When Al(PO4)(H2O)2 (variscite, specific gravity of mineral) is measured, the density is 2.6 g/cm³.